Bi2S2.91Cl0.09 (polycrystal, orthorhombic, >90% dense, textured, 298 K) by measurement -> Poisson's ratio 0.19
Al2O3 (ceramic, 99.9 wt% pure, 298 K) by measurement -> Poisson's ratio 0.22